Laboratory data

Ba(Sc0.67W0.33)O3 (Fm-3m, (NH4)3FeF6 structure, ordered perovskite) | lab-measured | unit cell a = 8.24 Å